CO2 (C2 type) was studied experimentally, and its unit cell equals a = 5.63 Å.
PbFBr (P4/nmm, PbFCl type) was studied experimentally, and its unit cell equals a = 4.18 Å, c = 7.59 Å.
(NH4)2SiF6 (bararite) was studied experimentally, and its unit cell equals a = 5.78 Å, c = 4.8 Å.
As measured, Al0.67Fe4(SO4)6(OH)2(H2O)20 (aluminocopiapite) is found to have a unit cell of a = 7.25 Å, b = 18.16 Å, c = 7.27 Å.
As measured, BaY2S4 (CaFe2O4 type) is found to have a unit cell of a = 12.16 Å, b = 14.56 Å, c = 4.06 Å.
As measured, Nb44Cr6Al36C14 (Fd-3m, eta (filled Ti2Ni type)) is found to have a unit cell of a = 11.71 Å.
CuTe2Cl (CuTe2Cl type) was studied experimentally, and its unit cell equals a = 8.21 Å, b = 4.93 Å, c = 15.28 Å.
As measured, K2Cu(SO4)2(H2O)6 (cyanochroite) is found to have a unit cell of a = 9.09 Å, b = 12.14 Å, c = 6.18 Å.
La1.92Sr0.08CuO4 (oxygen-deficient) was studied experimentally, and its unit cell equals a = 5.36 Å, b = 5.35 Å, c = 13.2 Å.
As measured, YRu4P12 (Im-3, filled skutterudite) is found to have a unit cell of a = 8.03 Å.
As measured, CuInSSe (chalcopyrite) is found to have a unit cell of a = 5.65 Å, c = 11.26 Å.
As measured, PrGa2 (P6/mmm, AlB2 type) is found to have a unit cell of c = 4.3 Å.
As measured, U (β (tetragonal), 993 K) is found to have a unit cell of a = 10.76 Å, c = 5.66 Å.
As measured, TaN (P-6m2, B_h) is found to have a unit cell of a = 2.94 Å, c = 2.88 Å.
As measured, CaTiO3 (perovskite) is found to have a unit cell of a = 5.45 Å, b = 7.65 Å, c = 5.39 Å.
Mg9(SiO4)4F2 (clinohumite, monoclinic) was studied experimentally, and its unit cell equals a = 13.68 Å, b = 4.75 Å, c = 10.27 Å.